Laboratory data

formula, source, formation enthalpy [kcal/mol]
"KBr (NaCl type, 298 K)", experimental, -93.7
VI3 (298 K), experimental, -67
RbCl (298 K), experimental, -103.99
H2SeO4 (298 K), experimental, -130.23
"Mn(OH)2 (amorphous, 298 K)", experimental, -165.8
"NH2OH(HNO3) (solid, 298 K)", experimental, -86.3
"LiH (Fm-3m, NaCl type)", experimental, -21.67
NaNO3, experimental, -111.25
ZrF4, experimental, -457
RbAl(SO4)2(H2O)1 (298 K), experimental, -647
K2CO3, experimental, -281.1
MgCO3 (298 K), experimental, -268
CaH2 (298 K), experimental, -41.7
USi2 (298 K), experimental, -31.2
ThCl4(H2O)4 (298 K), experimental, -587.8
Ta2C (298 K), experimental, -47.2
"GeO2 (amorphous, 298 K)", experimental, -128.3
Ti5Si3 (298 K), experimental, -139
SnTe (298 K), experimental, -14.5
Li2O2 (298 K), experimental, -151.7
"VCl2 (CdI2 type, 298 K)", experimental, -110
"FeS2 (Pa-3, pyrite)", experimental, -41.8
Mg(VO3)2 (298 K), experimental, -526.19
PtS2 (298 K), experimental, -26.4
K2S2O8, experimental, -454.5
Cu2O (298 K), experimental, -43
NaClO4, experimental, -92.2
FeSO4(H2O) (szomolnokite), experimental, -297.3
RbF (298 K), experimental, -133.2
SrF2, experimental, -290.5
TiCl2, experimental, -121.3
"CaSiO3 (pseudo-wollastonite, 298 K)", experimental, -376.6